Values from experiment

As measured, LaO(NO3) (P4/nmm, powder, tetragonal, PbFCl-related) is found to have a unit cell of a = 4.127 Å, c = 9.239 Å.